According to lab measurements, Ti0.783V0.099Al0.118 (α'' martensite, quenched from beta field, composition converted from nominal wt%) has a Vickers hardness of 330 kgf/mm².

According to lab measurements, NbN (film, fcc) has a Vickers hardness of 1400 kgf/mm².

In the laboratory, Al (microhardness, 20 g load, average) shows a Vickers hardness of 24.4 kgf/mm².

According to lab measurements, Pt0.678Rh0.322 (annealed) has a Vickers hardness of 82 kgf/mm².

According to lab measurements, B4C has a Vickers hardness of 3700 kgf/mm².

In the laboratory, Ti (high purity, 40 mass ppm O) shows a Vickers hardness of 70 kgf/mm².

In the laboratory, Co (vacuum-melted or hot-rolled powder-metallurgical metal) shows a Vickers hardness of 215 kgf/mm².

According to lab measurements, Zr0.43Al0.57O1.715 (amorphous, approximate, powder compact hot pressed at 600 C and 750 MPa, held 30 min) has a Vickers hardness of 200 kgf/mm².

In the laboratory, Sb2S3 (stibnite, natural mineral, 100 g load) shows a Vickers hardness of 77 kgf/mm².

In the laboratory, B shows a Vickers hardness of 3000 kgf/mm².

According to lab measurements, Ba8Cu5Ge41 (Pm-3n, clathrate-I) has a Vickers hardness of 525 kgf/mm².

According to lab measurements, Cu3AsS4 (enargite, natural mineral, 100 g load, perpendicular to cleavage) has a Vickers hardness of 160 kgf/mm².

In the laboratory, In (approximate) shows a Vickers hardness of 1 kgf/mm².

In the laboratory, USn0.6Ni4.4 (microhardness) shows a Vickers hardness of 609 kgf/mm².

According to lab measurements, MgZn (second-phase crystals in Mg alloy, 573 K) has a Vickers hardness of 97 kgf/mm².

According to lab measurements, HfC0.95 has a Vickers hardness of 1675 kgf/mm².

According to lab measurements, Ca0.75Fe4Sb12 (Im-3, polycrystal, skutterudite, 1 N load, ball milled, 94.9% dense, 298 K) has a Vickers hardness of 467 kgf/mm².

In the laboratory, CoCrFeMnNi (polycrystal, fcc, laser printed, annealed 800 C 3 h, water-quenched, 298 K) shows a Vickers hardness of 229 kgf/mm².

According to lab measurements, Mg3Si4O10(OH)2 (talc) has a Vickers hardness of 10 kgf/mm².

In the laboratory, NiSb (breithauptite) shows a Vickers hardness of 563 kgf/mm².

According to lab measurements, CrN (Fm-3m, NaCl type, HV 0.01) has a Vickers hardness of 1890 kgf/mm².

In the laboratory, Tb (P63/mmc, (0001) face, alpha, hcp) shows a Vickers hardness of 80 kgf/mm².

According to lab measurements, Pd3SbTe4 (Fm-3m, borovskite, 10 g load) has a Vickers hardness of 88 kgf/mm².

According to lab measurements, Bi2S3 (bismuthinite, natural mineral, mean value) has a Vickers hardness of 127 kgf/mm².